Laboratory data

W (Im-3m, bcc, adiabatic, 300 K) | lab-measured | bulk modulus 311 GPa
V2O3 (R-3c, karelianite, isothermal) | lab-measured | bulk modulus 175 GPa
CrVO4 (Cmcm, CrVO4-type) | lab-measured | bulk modulus 63 GPa
TiO2 (I41/amd, anatase) | lab-measured | bulk modulus 179 GPa
K (adiabatic, 220.8 K) | lab-measured | bulk modulus 3.439 GPa
InSe (powder, monoclinic, metastable high-pressure phase) | lab-measured | bulk modulus 44 GPa
SnTe (Fm-3m, NaCl type, mean cation polyhedral modulus, equals crystal's by symmetry) | lab-measured | bulk modulus 42 GPa
Ni (300 K) | lab-measured | bulk modulus 183.6 GPa
GaAs (isothermal, 298 K) | lab-measured | bulk modulus 74.66 GPa
Cu (polycrystal, tube, 291 K) | lab-measured | bulk modulus 127.49 GPa
Rb3C60 (cubic, 295 K) | lab-measured | bulk modulus 17.4 GPa
Ca3Al2Si3O12 (Ia-3d, grossular) | lab-measured | bulk modulus 169.1 GPa